K3BAs2 (monoclinic) was studied experimentally, and its unit cell equals b = 9.094 Å.